Values from experiment

By experiment, one obtains for Cu2Sb (P4/nmm, cuprostibite, calculated from cell, natural mineral) a density of 8.4 g/cm³. By experiment, one obtains for Hf (P63/mmc, hcp, 293 K) a density of 13 g/cm³.